Values from experiment

In the laboratory, RhSb3 (Im-3, skutterudite, shorter side of pnicogen rectangle, for Sb-Sb) shows a bond length of 2.807 Å.

In the laboratory, As2Te3 (amorphous, for As-Te) shows a bond length of 2.65 Å.

According to lab measurements, C60 (fullerene C60, C=C double bond, for C-C) has a bond length of 1.4 Å.

In the laboratory, Mg2CdCl6(H2O)12 (P31c, for Mg-O) shows a bond length of 2.07 Å.

In the laboratory, K2Sr(Pt(CN)4)2(H2O)6 (Pt-Pt spacing along chain, for Pt-Pt) shows a bond length of 3.33 Å.

In the laboratory, ThAs (Fm-3m, NaCl type (B1), for Th-As) shows a bond length of 2.989 Å.

In the laboratory, LiCrS2 (for Li-S) shows a bond length of 2.62 Å.

According to lab measurements, Cr2O3 (R-3c, corundum, for Cr-O) has a bond length of 2.01 Å.

In the laboratory, Mg(OH)2 (P-3m1, brucite, for Mg-O) shows a bond length of 2.099 Å.

In the laboratory, Cu7S4 (anilite, Cu(5) site, two shortest bonds, for Cu-S) shows a bond length of 2.24 Å.

According to lab measurements, H2O (Fd-3m, ice Ic, hydrogen-bonded O...O distance, for O-O) has a bond length of 2.75 Å.

According to lab measurements, TiS3 (P21/m, ZrSe3 type, monoclinic, shortest anion-anion pair, for S-S) has a bond length of 2.038 Å.

According to lab measurements, SrSi (Cmcm, CrB type (CaSi isotype), shortest Sr-Si distance, for Sr-Si) has a bond length of 3.26 Å.

According to lab measurements, CaSO4(H2O)2 (gypsum, water, second H, for O-H) has a bond length of 0.981 Å.

In the laboratory, MgS (for Mg-S) shows a bond length of 2.602 Å.

In the laboratory, HIO3 (α, for O-H) shows a bond length of 0.99 Å.

In the laboratory, CoTe (P63/mmc, NiAs type, for Co-Co) shows a bond length of 2.68 Å.

According to lab measurements, UGa2 (P6/mmm, AlB2 type, for Ga-Ga, 298 K) has a bond length of 2.43 Å.

In the laboratory, AgI (zincblende or wurtzite, for Ag-I) shows a bond length of 2.8 Å.

According to lab measurements, LiBr (rock salt, for Li-Br) has a bond length of 2.75 Å.

In the laboratory, KMoO3 (cubic perovskite, for Mo-O) shows a bond length of 1.96 Å.

In the laboratory, LiCaSn (hP9-LiCaSn type, for Ca-Li) shows a bond length of 3.138 Å.

In the laboratory, Ni2P4O12 (mean over all PO4 tetrahedra, for P-O) shows a bond length of 1.54 Å.

According to lab measurements, NaK2MnF6 (I4/mmm, two long bonds of distorted octahedron, for Mn-F) has a bond length of 2.06 Å.